Measured properties

[experimental] N2 (solid, low temperature, not extrapolated to 0 K): bulk modulus = 1.9 GPa
[experimental] TiC0.91 (isotropic average from single-crystal stiffnesses, 298 K): bulk modulus = 241 GPa